Reported measurements

- Pd0.97Gd0.03 (for Gd): effective paramagnetic moment (measured) 8 μB
- Gd2(SO4)3(H2O)8 (from room-temperature susceptibility, Curie law without Weiss constant, for Gd, 298 K): effective paramagnetic moment (measured) 8.1 μB